Values from experiment

Task: give the experimental result for Ta (433.8 K).
Answer: Young's modulus 173.99 GPa

Q: What Young's modulus has been measured for C (film, diamond, polycrystalline HFACVD film on Si, lower of two distinct values, few valid indents, indenter blunting, nanoindentation)?
A: 830 GPa.

Q: What Young's modulus has been measured for SrF2 (cubic)?
A: 84 GPa.

Task: give the experimental result for BeO (ceramic, variable material, about 175 lb/ft3 density, 297 K).
Answer: Young's modulus 276 GPa

Task: give the experimental result for Al2O3 (ceramic, corundum, medical-grade, 99.9% alumina, 2.5 um grains).
Answer: Young's modulus 380 GPa

Task: give the experimental result for ThO2 (thorianite, 293 K).
Answer: Young's modulus 242 GPa

Task: give the experimental result for CaF2 (polycrystal, Hill average computed from single-crystal elastic constants, 693 K).
Answer: Young's modulus 98.8 GPa

Q: What Young's modulus has been measured for B13C2?
A: 480 GPa.

Task: give the experimental result for Zn (99.99% pure).
Answer: Young's modulus 96.5 GPa

Q: What Young's modulus has been measured for Cu0.7Zn0.3 (70/30 brass, 298 K)?
A: 105 GPa.

Q: What Young's modulus has been measured for Si3N4 (ceramic, sintered with additives, 298 K)?
A: 310 GPa.

Task: give the experimental result for ZrHfNbTaC4 (Fm-3m, rock-salt).
Answer: Young's modulus 551 GPa

Q: What Young's modulus has been measured for Ta (bulk)?
A: 186 GPa.

Task: give the experimental result for Fe (typical value, 298 K).
Answer: Young's modulus 196 GPa

Task: give the experimental result for SiC (293 K).
Answer: Young's modulus 394 GPa

Q: What Young's modulus has been measured for Ir (fcc)?
A: 524 GPa.